Reported measurements

Measurements on Sr(Fe0.33Nb0.67)O3 (perovskite-type) yield a density of 5.593 g/cm³.

Measurements on SrI2 (Eu-doped) yield a density of 4.6 g/cm³.